Values from experiment

As measured, Ti66.4Al33.6 (P63/mmc, DO19) is found to have a melting point of 1930 K.
InSb (fcc) was studied experimentally, and its melting point equals 800 K.